Laboratory data

[lab-measured] Li2ZrO3: melting point = 1610 °C
[lab-measured] YBa2Cu3O7 (incongruent, peritectic decomposition in air, oxygen-deficient): melting point = 999 °C
[lab-measured] Cs2V5F17 (incongruent): melting point = 1008 °C
[lab-measured] Sn (white): melting point = 231.9 °C
[lab-measured] Pu2Ga15 (incongruent): melting point = 50 °C